Laboratory data

Al3Ti (intrinsic stacking fault) by measurement -> stacking-fault energy 0.1 J/m²
ZnSe by measurement -> stacking-fault energy 0.011 J/m²
Al3Ti (I4/mmm, DO22, intrinsic fault on {111}, approximate) by measurement -> stacking-fault energy 0.1 J/m²
Au (fcc, approximate) by measurement -> stacking-fault energy 0.03 J/m²
Pb (fcc) by measurement -> stacking-fault energy 0.025 J/m²
Au (fcc) by measurement -> stacking-fault energy 0.03 J/m²
Fe0.71Ni0.29 (Fm-3m, fcc (austenite)) by measurement -> stacking-fault energy 0.04 J/m²
Cu0.64Zn0.36 (intrinsic fault, 298 K) by measurement -> stacking-fault energy 0.011 J/m²